Experimental results

By experiment, one obtains for TaS2 (6R) a unit cell of a = 3.335 Å, c = 35.85 Å.
Measurements on Ni10P3Sn5 (powder, T3, triclinic Ni10P3Sn5 type) yield a unit cell of b = 8.424 Å.
Measurements on FePd3 (Pm-3m, powder, AuCu3 type, partially ordered, 12% Pd on Fe sites, 296 K) yield a unit cell of a = 3.852 Å.
By experiment, one obtains for Te (A8 selenium type) a unit cell of a = 4.46 Å.
Measurements on Ta22W4O67 yield a unit cell of a = 6.136 Å, b = 47.4 Å, c = 3.84 Å.
Measurements on CaCO3 (vaterite) yield a unit cell of a = 4.11 Å, c = 8.51 Å.
Measurements on Co2SiO4 yield a unit cell of a = 6.007 Å, b = 10.31 Å, c = 4.782 Å.
By experiment, one obtains for Ca9Si6O18H2(OH)8(H2O)2 (metajennite, A-centred monoclinic subcell) a unit cell of a = 9.945 Å, b = 3.639 Å, c = 18.67 Å.
By experiment, one obtains for BaNbO3 (Pm-3m, powder, perovskite, second of two samples) a unit cell of a = 4.093 Å.
By experiment, one obtains for YBaCo2O5.55 (polycrystal, layered perovskite, tetragonal, solid state reaction) a unit cell of a = 3.865 Å, c = 7.483 Å.
Measurements on K4P4O12Te(OH)6(H2O)2 yield a unit cell of a = 9.731 Å, b = 11.43 Å, c = 17.16 Å.
Measurements on TlSb4.36As0.64S8 (parapierrotite) yield a unit cell of a = 8.098 Å, b = 19.415 Å, c = 9.059 Å.